By experiment, one obtains for Sr2SmSbO6 (tetragonal, at 1 MHz) a static permittivity of 11.
Measurements on Al2O3 (ceramic, at 1 MHz, 99.9% alumina, translucent, 3.99 g/cm3) yield a static permittivity of 10.1.
Measurements on Li2SO4(H2O) (monoclinic, class 2, K22, constant stress, along b, 298 K) yield a static permittivity of 10.3.
Measurements on Mn(NH4)2(SO4)2(H2O)6 (third principal value, monoclinic crystal) yield a static permittivity of 4.61.
Measurements on CaZrO3 (ceramic, at 1.6 kHz, 293 K) yield a static permittivity of 32.
By experiment, one obtains for (Bi1.5Zn0.5)(Zn0.5Nb1.5)O7 (Fd-3m, film, cubic pyrochlore, sol-gel film fired at 550 °C) a static permittivity of 90.
By experiment, one obtains for Mg2Al4Si5O18 (ceramic, cordierite) a static permittivity of 5.
Measurements on SiO2 (quartz, along c, 300 K) yield a static permittivity of 4.3.
By experiment, one obtains for LiTaO3 (unclamped, low frequency, in the basal plane) a static permittivity of 51.
Measurements on KNbO3 (perovskite, along c, 298 K) yield a static permittivity of 35.
Measurements on Al2O3 (ceramic, at 1 MHz, 99.9 wt% alumina ceramic) yield a static permittivity of 9.8.
Measurements on MgCu2Nb2O8 (ceramic, at microwave frequency) yield a static permittivity of 15.9.